Laboratory data

In the laboratory, CO2 (Pa-3, 80 K) shows a Grüneisen parameter of 2.14.
According to lab measurements, CaF2 has a Grüneisen parameter of 1.83.
According to lab measurements, GaAs (F-43m, zincblende, low-temperature limit, from thermal expansion) has a Grüneisen parameter of 0.32.
In the laboratory, As (rhombohedral, 293 K) shows a Grüneisen parameter of 1.3.
In the laboratory, MgAl2O4 shows a Grüneisen parameter of 1.41.
In the laboratory, BaO (Fm-3m, rock salt, 280 K) shows a Grüneisen parameter of 1.555.
In the laboratory, Fe (Im-3m, α) shows a Grüneisen parameter of 1.7.
In the laboratory, Zn shows a Grüneisen parameter of 2.01.
In the laboratory, CaO (298 K) shows a Grüneisen parameter of 1.51.
According to lab measurements, Pd has a Grüneisen parameter of 2.28.
According to lab measurements, Sn (derived from tabulated expansion, bulk modulus, density and specific heat) has a Grüneisen parameter of 2.027.
In the laboratory, BaF2 (from thermal expansion, bulk modulus and specific heat) shows a Grüneisen parameter of 1.61.
According to lab measurements, Si (300 K) has a Grüneisen parameter of 0.44.
According to lab measurements, CaF2 (fluorite) has a Grüneisen parameter of 1.7.
In the laboratory, Ta (derived from expansion, compressibility and heat capacity) shows a Grüneisen parameter of 1.75.
In the laboratory, CdCr2S4 (Fd-3m, spinel, 373 to 673 K) shows a Grüneisen parameter of 1.69.
According to lab measurements, RbI (Fm-3m, NaCl structure, 298 K) has a Grüneisen parameter of 1.51.
According to lab measurements, CsI (Pm-3m, CsCl type) has a Grüneisen parameter of 1.94.
According to lab measurements, LiF (thermal Grüneisen parameter) has a Grüneisen parameter of 1.6.
According to lab measurements, Na (derived from tabulated expansion, bulk modulus, density and specific heat) has a Grüneisen parameter of 1.285.
According to lab measurements, Hf has a Grüneisen parameter of 0.98.